Values from experiment

Pb(Zn0.3333Nb0.6667)0.91Ti0.09O3 (R3m, rhombohedral perovskite, along [001]) was studied experimentally, and its static permittivity equals 5000.

As measured, Pr2O3 (film, grown by PVD) is found to have a static permittivity of 30.

As measured, Ba0.856Ca0.144Ti0.9168Hf0.0832O3 (ceramic, rhombohedral-tetragonal phase boundary, 298 K) is found to have a static permittivity of 2800.

As measured, BeO (P63mc, wurtzite, along c, 300 K) is found to have a static permittivity of 7.65.

As measured, CdS (hexagonal 6mm, clamped (constant strain), in the basal plane) is found to have a static permittivity of 9.02.

LiNbO3 (36° Y-cut longitudinal-mode transducer plate, along normal to 36° Y cut) was studied experimentally, and its static permittivity equals 39.

As measured, SiO2 (amorphous, fused quartz, approximate, at RF) is found to have a static permittivity of 3.8.

As measured, SiC is found to have a static permittivity of 9.

La2Ti2O7 (ceramic, perovskite layer, textured, free (unclamped), 298 K) was studied experimentally, and its static permittivity equals 46.

BaTiO3 (along a) was studied experimentally, and its static permittivity equals 4400.

MgAl2O4 (Fd-3m, spinel, at 100 GHz) was studied experimentally, and its static permittivity equals 8.3764.

Si3N4 (amorphous, film, pyrolytic film, at 10 kHz) was studied experimentally, and its static permittivity equals 6.2.

As measured, CuInSe2 is found to have a static permittivity of 15.2.

As measured, Si3N4 (amorphous, film, LPCVD, up to 8 at% H, 298 K) is found to have a static permittivity of 7.

Sr3ZnNb2O9 (hexagonal 1:2 ordered perovskite, microwave frequency) was studied experimentally, and its static permittivity equals 40.

As measured, CaSnO3 (ceramic) is found to have a static permittivity of 14.